Experimental results

| formula | defect level below the conduction band [eV], measured |
|---|---|
| GaAs (donor, for Te) | 0.006 |
| GaP (F-43m, donor, for Sn) | 0.072 |
| Ge (second acceptor level, substitutional, for Ag) | 0.29 |
| Ge (acceptor, level E3, for Au) | 0.19 |
| AlSb (donor, for Te) | 0.068 |
| Si (donor (0/+), interstitial Ti, assignment aided by calculation, for TiH3 complex) | 0.38 |
| CdTe (donor, Cl on Te site, Cl-implanted, for Cl) | 0.014 |
| GaN (for Ga vacancy-O complex) | 0.6 |
| Lu3Al5O12 (garnet, electron trap, thermal depth, Ce-doped, 169 K TSL peak, for Lu antisite on Al site) | 0.4 |
| Si (donor, approximate, for P) | 0.045 |
| Si (labelled D (electron trap), implanted impurity, for Ir) | 0.5 |
| Ge (shallow donor, for P) | 0.012 |